Forbidden gap
- gadolinium(III) sulfide: 2.55 eV
- Y2GdSbO7: 2.44 eV